Values from experiment

formula	unit cell (experimental)
Tb (P63/mmc, α, close-packed hexagonal, 297 K)	a = 3.606 Å, c = 5.697 Å
Na6Pb3(PS4)4 (β (cubic))	a = 13.73 Å
Li2ZnGeS4 (α, orthorhombic, smaller cell in a different setting)	a = 7.83 Å, b = 6.53 Å, c = 6.21 Å
AgCl (Fm-3m, cubic)	a = 5.55 Å